compound, source, Poisson's ratio
"Fe2SiO4 (isotropic aggregate average, 300 K)", measured, 0.336
"CaMg(CO3)2 (R-3, dolomite)", measured, 0.295
SnTe, measured, 0.3
"RbCl (Fm-3m, rock salt, Hill average from single-crystal stiffnesses, 298 K)", measured, 0.299
"Sn (polycrystal, rod, 291 K)", measured, 0.33
"BaO (Fm-3m, rock salt, adiabatic, Hill average of single-crystal constants, 280 K)", measured, 0.282
W (298 K), measured, 0.283
"KNiF3 (Pm-3m, perovskite, Hill average of measured single-crystal constants, 298 K)", measured, 0.273
"Al (polycrystal, pipe material, 294 K)", measured, 0.33
W (bulk), measured, 0.28
Sb (296 K), measured, 0.375
"Pb (typical handbook value, wrought metal, 298 K)", measured, 0.43
Co, measured, 0.31
"Ni (polycrystal, commercially pure nickel, grade Ni200, 573 K)", measured, 0.29
"Si (in (100) plane, along [011])", measured, 0.064
"Pt0.678Rh0.322 (20 wt% Rh, 1373 K)", measured, 0.367
"Al (polycrystal, commercial-purity foil, above 99%)", measured, 0.34
Ti (high-purity (99.9%)), measured, 0.34
"MoSi2 (I4/mmm, tetragonal, sample density 5.991 g/cm3, about 96% dense)", measured, 0.165
PbSe (polycrystal), measured, 0.27
Gd (isotropic mean value), measured, 0.257
"Yb0.13Ba0.10Co4Sb12 (polycrystal, skutterudite, melt-spun and SPS sintered)", measured, 0.2
"Ir (Fm-3m, fcc)", measured, 0.26
"LiH (polycrystal, 6Li isotope, 298 K)", measured, 0.086